Experimental results

[lab-measured] O2 (solid): heat of fusion = 0.11 kcal/mol
[lab-measured] BeF2: heat of fusion = 1.1 kcal/mol
[lab-measured] Tb: heat of fusion = 2.6 kcal/mol
[lab-measured] KBr: heat of fusion = 6 kcal/mol
[lab-measured] NH3 (solid, triple point): heat of fusion = 1.4 kcal/mol
[lab-measured] PbB4O7: heat of fusion = 32 kcal/mol
[lab-measured] O2 (solid): heat of fusion = 0.11 kcal/mol
[lab-measured] PbSO4: heat of fusion = 9.6 kcal/mol
[lab-measured] H3PO4: heat of fusion = 3.2 kcal/mol
[lab-measured] CdSe: heat of fusion = 10 kcal/mol
[lab-measured] NbCl5: heat of fusion = 7.7 kcal/mol